Er (heat of sublimation) was studied experimentally, and its cohesive energy equals 75.2 kcal/mol.

As measured, Pb (enthalpy of atomization at 298.15 K, 298 K) is found to have a cohesive energy of 46.75 kcal/mol.

Au (sublimation energy to atomic vapour) was studied experimentally, and its cohesive energy equals 82.29 kcal/mol.

Cs (Im-3m, bcc, heat of sublimation) was studied experimentally, and its cohesive energy equals 18.84 kcal/mol.

C (heat of atomization from standard state, 298 K) was studied experimentally, and its cohesive energy equals 170.9 kcal/mol.

As measured, Re (P63/mmc, hcp, latent heat of sublimation) is found to have a cohesive energy of 189 kcal/mol.

As measured, Dy is found to have a cohesive energy of 67 kcal/mol.

PbCl2 (298 K) was studied experimentally, and its cohesive energy equals 191 kcal/mol.

Sb (enthalpy of formation of gaseous atoms, 298 K) was studied experimentally, and its cohesive energy equals 62.7 kcal/mol.

Th (sublimation enthalpy at 25 C, 298 K) was studied experimentally, and its cohesive energy equals 137.6 kcal/mol.

Pd (sublimation enthalpy at 298 K, 298 K) was studied experimentally, and its cohesive energy equals 93 kcal/mol.

As measured, C (graphite, enthalpy of sublimation to monatomic gas, 0 K) is found to have a cohesive energy of 170.39 kcal/mol.